Experiment gives Si (amorphous, film, 3 um thick undoped layer in Schottky diode, solar-cell deposition conditions, drift) an electron mobility of 1.5 cm²/(V s).